[measured] Cu2Mn0.4Fe0.6SnS4 (polycrystal, tetragonal): unit cell = a = 5.458 Å, c = 10.827 Å
[measured] ErSCl (FeOCl type): unit cell = a = 5.31 Å, b = 3.96 Å, c = 7.45 Å
[measured] NH4CdCl3 (orthorhombic, KCdCl3 type): unit cell = a = 14.9 Å, b = 9 Å, c = 3.96 Å
[measured] AgZn3H2(AsO4)3: unit cell = a = 12.169 Å, b = 12.495 Å, c = 6.755 Å